| compound | monoclinic angle β [°], experimental |
|---|---|
| RbGaGe3O8 (high sanidine, 298 K) | 117.15 |
| NaBSi2O5(OH)2 (searlesite) | 93.95 |
| Li2MnO3 (powder, monoclinic C/2m) | 109.32 |
| (NH4)5P3O10(H2O)2 | 98.61 |